compound	melting point (experimental) [°C]
PH3	-133.8
FeSb2 (incongruent (peritectic))	728
HfO2 (cubic)	2840
(Na2SiO3)0.8(SrSiO3)0.2 (solid solution at melting minimum)	875